## GaAs (excess arsenic pressure, for Mn)
Measured results
diffusion prefactor D0: 0.65 cm²/s

## Cu (Fm-3m, fcc, first term of two-exponential fit, for Cu, 573 to 1334 K)
Measured results
diffusion prefactor D0: 0.13 cm²/s

## Zr (Im-3m, polycrystal, β, for Sn)
Measured results
diffusion prefactor D0: 0.005 cm²/s

## Na2Si3O7 (amorphous, glass, self-diffusion, for Na, 493 to 693 K)
Measured results
diffusion prefactor D0: 0.00263 cm²/s

## Ti (Im-3m, β, below about 1200 C, for Co)
Measured results
diffusion prefactor D0: 0.013 cm²/s

## Ge (interstitial component, for Cu, 1023 to 1173 K)
Measured results
diffusion prefactor D0: 0.00019 cm²/s

## Be (polycrystal, at 0.05 wt% Fe, for Fe, 1073 to 1373 K)
Measured results
diffusion prefactor D0: 1 cm²/s

## Pb (Fm-3m, fcc, for Pb, 473 to 596 K)
Measured results
diffusion prefactor D0: 0.995 cm²/s

## Si (for Al, 1323 to 1653 K)
Measured results
diffusion prefactor D0: 4.8 cm²/s

## RbBr (intermediate-temperature region, for Kr, 465 to 595 K)
Measured results
diffusion prefactor D0: 4e+07 cm²/s

## Ni0.9916Cr0.0084 (for C, 873 to 1173 K)
Measured results
diffusion prefactor D0: 0.15 cm²/s

## Ti (Im-3m, β, bcc, for Ti)
Measured results
diffusion prefactor D0: 1.09 cm²/s